[experimental] RbAlBP2O8(OH) (monoclinic): monoclinic angle β = 103.39 °
[experimental] Ca2(SO4)2(H2O) (bassanite): monoclinic angle β = 90.6 °